Laboratory data

Q: What refractive index has been measured for FeCO3 (R-3c, calcite type, geometric mean of ordinary (twice) and extraordinary indices)?
A: 1.789.

Q: What refractive index has been measured for Ca5CO3(SiO4)2 (at 589 nm, α, orthorhombic, least principal value)?
A: 1.665.